Measured properties

By experiment, one obtains for Fe2Zr (Fd-3m, C15, site with 70.3 deg between hyperfine field and [111], for Fe, 298 K) a hyperfine field of 200 kOe.
Measurements on Fe0.5Rh0.5 (for Fe, 298 K) yield a hyperfine field of 267 kOe.
Measurements on Rh2MnPb (Fm-3m, L2_1 Heusler, 111Cd probe at Pb site, 2 at% Pb replaced by In, for Cd, 77 K) yield a hyperfine field of 143 kOe.
Measurements on YbCrO3 (Pnma, powder, orthorhombically distorted perovskite, component along EFG principal axis only, zero external field, for Yb, 4.2 K) yield a hyperfine field of 60 kOe.
By experiment, one obtains for GdCo5 (for Gd, 4.2 K) a hyperfine field of 50 kOe.
By experiment, one obtains for Fe3(PO4)2(OH)3(H2O)5 (ferristrunzite, Fe3+ at Fe(1) or Fe(2) site, component S1, most probable field, for Fe, 21 K) a hyperfine field of 403 kOe.
Measurements on NaFeF4 (for Fe, 110 K) yield a hyperfine field of 194 kOe.
Measurements on Fe78Si10B12 (amorphous, average of distribution, annealed at 440 C, for Fe, 298 K) yield a hyperfine field of 257.8 kOe.
Measurements on Fe2O3 (α, for Fe, 273 K) yield a hyperfine field of 525 kOe.
Measurements on Y3Fe5O12 (high-pressure phase, dodecahedral site, for Fe, 4.2 K) yield a hyperfine field of 491 kOe.
Measurements on FeCl2 (amorphous, film, average of a broad field distribution, vapour-deposited at about 10 K, for Fe, 8 K) yield a hyperfine field of 85 kOe.
By experiment, one obtains for EuS (Fm-3m, rock-salt, saturation value, Eu2+, Eu-151, for Eu) a hyperfine field of 332 kOe.